{"formula": "LiNbO3 (at 633 nm, r51, 1 MHz to 1 THz)", "source": "measured", "Pockels coefficient [pm/V]": 28}
{"formula": "CdTe (at 1000 nm, largest component)", "source": "measured", "Pockels coefficient [pm/V]": 4.5}